## SiO2 (quartz, exchange with O2 at 0.1 MPa, for O, along c, 1133 to 1273 K)
Experimental results
activation energy of diffusion: 2.3 eV

## Na0.57Ca0.43Al1.43Si2.57O8 (plagioclase, for Sr, 997 to 1347 K)
Experimental results
activation energy of diffusion: 2.7 eV

## Fe (Im-3m, α, permeation enthalpy minus heat of solution, for H, 403 to 1173 K)
Experimental results
activation energy of diffusion: 0.082 eV

## Be (for Cu, along a, 973 to 1273 K)
Experimental results
activation energy of diffusion: 2 eV

## SiO2 (amorphous, ion implanted, O2 anneal, for As)
Experimental results
activation energy of diffusion: 3.7 eV

## FeTi (Pm-3m, CsCl type, low hydrogen concentration, for H)
Experimental results
activation energy of diffusion: 0.49 eV

## Ag (for Ag, 733 to 1173 K)
Experimental results
activation energy of diffusion: 2 eV

## Si0.55Ge0.45 (for Si, 1073 to 1378 K)
Experimental results
activation energy of diffusion: 4.4 eV

## W (for Ta, 1578 to 2648 K)
Experimental results
activation energy of diffusion: 6.1 eV

## Fe3O4 (for Fe)
Experimental results
activation energy of diffusion: 2.4 eV

## SiO2 (amorphous, film, thermal oxide, for Cu)
Experimental results
activation energy of diffusion: 1.2 eV

## AgBr (for Br, 643 to 688 K)
Experimental results
activation energy of diffusion: 2.5 eV

## NaBr (Fm-3m, NaCl structure, for Br, 723 to 963 K)
Experimental results
activation energy of diffusion: 2 eV

## SiO2 (for O, 1123 to 1523 K)
Experimental results
activation energy of diffusion: 1.3 eV

## NiO (tracer self-diffusion, for O)
Experimental results
activation energy of diffusion: 5.6 eV

## Zr2PdH3.2 (LT, below 250 K, low-temperature regime, BPP analysis, for H)
Experimental results
activation energy of diffusion: 0.2 eV